{"formula": "NaCl (Fm-3m, rock salt)", "source": "measured", "static permittivity": 5.9}
{"formula": "Ga2O3", "source": "measured", "static permittivity": 11}
{"formula": "GaAs (at 10 GHz)", "source": "measured", "static permittivity": 13}
{"formula": "Ba0.6Sr0.4ZrO3 (ceramic, at 1.6 kHz, 293 K)", "source": "measured", "static permittivity": 38}
{"formula": "KH2PO4 (constant stress, in the basal plane)", "source": "measured", "static permittivity": 44}
{"formula": "Ba3MgNb2O9 (ceramic, microwave, sintered with copper borate aid at 900 C)", "source": "measured", "static permittivity": 31}
{"formula": "SiO2 (α-quartz, at about 10 MHz, constant stress, in the basal plane, 293 K)", "source": "measured", "static permittivity": 4.5}
{"formula": "Si (diamond-type, at radio frequencies)", "source": "measured", "static permittivity": 12}
{"formula": "ZnO (P63mc, wurtzite, constant strain, along a)", "source": "measured", "static permittivity": 8.3}
{"formula": "Be3Al2Si6O18 (P6/mcc, beryl, doped with 0.5% Cr)", "source": "measured", "static permittivity": 6}
{"formula": "Ba2NaNb5O15 (clamped, along a)", "source": "measured", "static permittivity": 222}
{"formula": "Pb(Zn0.3333Nb0.6667)O3 (along [001])", "source": "measured", "static permittivity": 3600}
{"formula": "Li2SO4(H2O) (monoclinic, K33 component)", "source": "measured", "static permittivity": 6.5}
{"formula": "BeO (along c)", "source": "measured", "static permittivity": 7.7}
{"formula": "SiO2 (amorphous, fused quartz, at 100 MHz, 298 K)", "source": "measured", "static permittivity": 3.8}
{"formula": "BaTiO3 (polycrystal, at 1 MHz, 298 K)", "source": "measured", "static permittivity": 1600}